Laboratory data

composition & method & formation enthalpy [kJ/mol] \\
\hline
NH4IO2F2 (298 K) & experiment & -748 \\
KF(H2O)2 (Pmc21, orthorhombic, 298 K) & experiment & -1160 \\
V3Si (cubic, 298 K) & experiment & -172 \\
LiReO4 (298.15 K) & experiment & -1060 \\
SrI2(H2O)6 (trigonal) & experiment & -2400 \\
PdCl2 (298 K) & experiment & -172 \\
ZnS (P63mc, wurtzite, 298 K) & experiment & -195 \\
TaSi2 & experiment & -109 \\
N2O5 (solid, 298 K) & experiment & -43 \\
SrH2 (distorted PbCl2 type, 298 K) & experiment & -178 \\
LiAlSiO4 (eucryptite, 298 K) & experiment & -2120 \\
AgF (cubic, 298 K) & experiment & -206 \\
Na2Te (298 K) & experiment & -351 \\
PdI2(NH3)2 (298 K) & experiment & -297 \\
MoS2 (298 K) & experiment & -276 \\
BaSn3 (relative to gray tin) & experiment & -189 \\
FeF2 (298 K) & experiment & -711 \\
KCr(SO4)2(H2O)12 (Pa-3, 298.15 K) & experiment & -5790 \\
PbC2O4 (298 K) & experiment & -851 \\
HoI3 (298 K) & experiment & -594 \\
VOPO4(H2O)2 (298 K) & experiment & -2240 \\
KCNS (298 K) & experiment & -203 \\
FeCl3 (hexagonal, 298 K) & experiment & -399 \\
ZrO2 (α, 298 K) & experiment & -1100 \\
BN (P63/mmc, hexagonal (h-BN), 298 K) & experiment & -251 \\
ZnBr2 (298 K) & experiment & -328 \\
LiBr(H2O)2 & experiment & -963 \\
MnBr2 (298 K) & experiment & -387 \\
CuCl2 (298 K) & experiment & -220 \\
NbO2 (tetragonal, 298 K) & experiment & -795 \\
KIO4 (I41/a, tetragonal, H0_4, 298 K) & experiment & -467 \\
Li2SiO3 (orthorhombic, 298 K) & experiment & -1650 \\